Reported measurements

Cu3PSe4 (enargite, 300 K) | measured | unit cell a = 7.697 Å, b = 6.661 Å, c = 6.381 Å